Measured properties

Q: What refractive index has been measured for PbWO4 (at 420 nm, at emission maximum, 420 to 425 nm)?
A: 2.2.

Task: give the experimental result for CaCO3 (mean index).
Answer: refractive index 1.57

Task: give the experimental result for CaSiO3 (at 589 nm, wollastonite, natural, near-ideal composition, middle principal value).
Answer: refractive index 1.63

Task: give the experimental result for MnAl2(SO4)4(H2O)22 (at 589 nm, apjohnite, middle principal value).
Answer: refractive index 1.482